Values from experiment

Experiment gives WSe2 (2H, long-wavelength limit, in the basal plane, 298 K) a refractive index of 4.35.
Experiment gives Yb2O3 (at 589 nm, B) a refractive index of 2.
Experiment gives ThO2 (at 589 nm, cubic) a refractive index of 2.1113.
Experiment gives Mg5Ca(CO3)(PO4)3(OH) (P-1, at 589 nm, heneuite, middle principal value) a refractive index of 1.62.
Experiment gives ZnS (wurtzite, 300 K) a refractive index of 2.4.
Experiment gives BeAl2O4 (at 589 nm, chrysoberyl, colorless natural crystal, greatest principal value) a refractive index of 1.75.
Experiment gives BaTiO3 (visible light, maximum at Curie point, 393 K) a refractive index of 2.46.
Experiment gives BaCa(CO3)2 (P21/m, at 589 nm, barytocalcite, middle principal value) a refractive index of 1.684.
Experiment gives Al (at 443 nm) a refractive index of 0.598.
Experiments find that TiO2 (P42/mnm, at 598 nm, rutile, along c, 298 K) has a refractive index of 2.899.
Experiment gives Ca4Al2(OH)14(H2O)6 (at 589 nm, hydrocalumite, middle principal value) a refractive index of 1.553.
Experiment gives CrPO4(H2O)6 (at 589 nm, triclinic, least principal value) a refractive index of 1.568.
Experiment gives Ge (mid-infrared) a refractive index of 4.03.
Experiments find that MgCO3(H2O)3 (at 589 nm, nesquehonite, least principal value) has a refractive index of 1.417.
Experiment gives Se (at 1060 nm, in the basal plane, 293 K) a refractive index of 2.79.
Experiments find that NaAlSi2O6(H2O) (at 589 nm, analcite, mean index, weakly birefringent large crystals) has a refractive index of 1.487.
Experiments find that BaMgF4 (at 1060 nm, along c) has a refractive index of 1.467.
Experiments find that SrBr2(H2O)6 (at 589 nm, in the basal plane) has a refractive index of 1.557.
Experiments find that SiC (at 488 nm, hexagonal, in the basal plane, 298 K) has a refractive index of 2.6916.
Experiments find that CsClO4 (at 589 nm, middle principal value, 298 K) has a refractive index of 1.4788.
Experiments find that CaAl2Si2O8 (anorthite, average index) has a refractive index of 1.58.
Experiment gives SrO (at 589 nm, made by fusion) a refractive index of 1.87.
Experiment gives Be3Al2Si6O18 (at 589 nm, beryl, flux-grown synthetic emerald, Cr-doped, in the basal plane) a refractive index of 1.565.
Experiments find that Pt(NH3)2Cl2(OOH)2 (least principal value) has a refractive index of 1.69.